Measured properties

Li4Ti5O12 (Fd-3m, spinel) by measurement -> unit cell a = 8.364 Å
Na5K7Al12Si20O64(H2O)24 (merlinoite) by measurement -> unit cell a = 14.084 Å, b = 14.264 Å, c = 10.112 Å
(CuO)6Cu2O (I41/amd) by measurement -> unit cell a = 5.84 Å, c = 9.9 Å
Ca11InSb9 (orthorhombic) by measurement -> unit cell a = 11.899 Å